CuSbS2's bandgap is 1.5 eV. The bandgap in AsSBr amounts to approximately 2.5 eV. Pb2P2S6 has a bandgap of approximately 2.57 eV. Another example is Y2Ti2O5S2, with a bandgap of 1.9 eV.